{"formula": "Si (amorphous, film, hydrogenated (about 10 at.% H), E04 gap (absorption 10^4 cm-1), photothermal deflection spectroscopy)", "source": "measured", "optical gap [eV]": 1.92}
{"formula": "CdO (Fm-3m, film, NaCl type, highest carrier concentration, Moss-Burstein shifted)", "source": "measured", "optical gap [eV]": 2.7}